Values from experiment

[lab-measured] Be3Al2Si6O18 (P6/mcc, beryl, sample of density 2.724 g/cm3, Hill average from single-crystal elastic constants, 298 K): transverse speed of sound = 5.377 km/s
[lab-measured] CdSnAs2: transverse speed of sound = 2.06 km/s
[lab-measured] KAlSi3O8 (K-feldspar, isotropic average, natural mineral): transverse speed of sound = 3.05 km/s
[lab-measured] Ge (<110> polarisation, along [111]): transverse speed of sound = 3.03 km/s
[lab-measured] Lu2O3 (Ia-3, polycrystal, Mn2O3 type, 96% dense, 293 K): transverse speed of sound = 2.772 km/s
[lab-measured] PbS (galena): transverse speed of sound = 2.08 km/s
[lab-measured] LiIO3 (along Y): transverse speed of sound = 2.5 km/s
[lab-measured] Al (along [111], 293 K): transverse speed of sound = 3 km/s